B2S3 (monoclinic, 298 K) | experimental | formation enthalpy -252.3 kJ/mol
CaO (298 K) | experimental | formation enthalpy -636 kJ/mol
MnI2 (298 K) | experimental | formation enthalpy -268.6 kJ/mol
Sc2O3 | experimental | formation enthalpy -1905 kJ/mol